Experimental results

## ICl (P21/c, α)
Experimental results
heat of fusion: 2.773 kcal/mol

## Cs (bcc)
Experimental results
heat of fusion: 0.5 kcal/mol